{"formula": "BaNi9P5 (P63/mmc)", "source": "measured", "unit cell": "a = 6.54 Å, c = 10.85 Å"}
{"formula": "BaPtSi3 (I4mm, BaNiSn3 type)", "source": "measured", "unit cell": "a = 4.41 Å, c = 10.01 Å"}